[experimental] K2BaNi(NO2)6 (J2_1 or related): unit cell = a = 10.69 Å
[experimental] Bi0.64NbS2 (P63/mmc): unit cell = a = 3.313 Å, c = 17.35 Å